Values from experiment

## Ag6.504Hg0.912GeSe6 (β, cubic)
Measured results
unit cell: a = 10.9 Å

## Ni2Si (P63/mmc, Ni2In type, high-temperature θ form)
Measured results
unit cell: a = 3.81 Å, c = 4.89 Å

## B (tetragonal, 298 K)
Measured results
unit cell: a = 8.73 Å, c = 5.03 Å

## CaMg3(Al5Mg)(BO3)3Si6O18(OH)4 (R3m, uvite)
Measured results
unit cell: a = 15.88 Å, c = 7.17 Å

## RbClO4 (F-43m, cubic KClO4 type, form stable above 279 C)
Measured results
unit cell: a = 7.7 Å

## BaFe12O19 (ceramic, M-type hexaferrite, sintered with 3 wt% Bi2O3 aid, 298 K)
Measured results
unit cell: a = 5.89 Å, c = 23.21 Å

## Ni(OH)2 (powder, β)
Measured results
unit cell: c = 4.6 Å

## Ag (Fm-3m, fcc, 298 K)
Measured results
unit cell: a = 4.1 Å

## Na2RbC60 (Fm-3m, fcc, cryolite structure)
Measured results
unit cell: a = 14.03 Å

## Ga (face-centred orthorhombic, 293 K)
Measured results
unit cell: a = 4.52 Å, b = 7.66 Å, c = 4.53 Å

## FeAsS (arsenopyrite, B-centred monoclinic cell, Z = 8, pseudo-orthorhombic)
Measured results
unit cell: a = 9.51 Å, b = 5.65 Å, c = 6.42 Å

## Ta2B (I4/mcm, CuAl2 type)
Measured results
unit cell: a = 5.78 Å, c = 4.86 Å

## Ni53Mn25Ga22 (I4/mmm, powder, tetragonal)
Measured results
unit cell: a = 3.87 Å, c = 6.6 Å

## Mg0.96Ni1.04SiO4 (olivine, 297 K)
Measured results
unit cell: a = 4.74 Å, b = 10.17 Å, c = 5.94 Å

## Pb3(SeO3)Cl4(H2O) (orlandiite)
Measured results
unit cell: a = 8.15 Å

## BeCo2Ge (Fm-3m, MnCu2Al type (L2_1))
Measured results
unit cell: a = 5.46 Å

## MgTl2(PO3)4
Measured results
unit cell: a = 11.21 Å, b = 12.83 Å, c = 7.75 Å

## MgCO3 (R-3c, magnesite)
Measured results
unit cell: a = 4.66 Å, c = 15.02 Å

## Mn (γ, tetragonal, face-centred cell, Z = 4)
Measured results
unit cell: c = 3.53 Å

## Sr(Sc0.5Os0.5)O3 ((NH4)3FeF6 type)
Measured results
unit cell: a = 8.02 Å

## Al13Ba7 (P-3m1)
Measured results
unit cell: a = 6.1 Å, c = 17.27 Å

## AgBO2
Measured results
unit cell: a = 8.44 Å, b = 8.68 Å, c = 19.74 Å

## FeF3 (VF3 type)
Measured results
unit cell: a = 5.21 Å, c = 13.32 Å

## K2H(IO3)2Cl
Measured results
unit cell: a = 8.61 Å, b = 15.1 Å, c = 6.59 Å